Measured properties

According to lab measurements, PrCo2B2C has a Néel temperature of 8.5 K.

In the laboratory, KMnF3 shows a Néel temperature of 88.3 K.

According to lab measurements, Ho3Al5O12 (approximate) has a Néel temperature of 0.95 K.

According to lab measurements, LaTiO3 (Pnma, orthorhombic distorted perovskite) has a Néel temperature of 146 K.

In the laboratory, Gd0.343Er0.657 (paramagnetic to sinusoidal transition, extrapolated to 1 bar from high-pressure data) shows a Néel temperature of 144 K.

In the laboratory, CsMnBr3 shows a Néel temperature of 8.3 K.

According to lab measurements, PbCo0.5W0.5O3 has a Néel temperature of 9 K.

According to lab measurements, K2CoF4 has a Néel temperature of 110 K.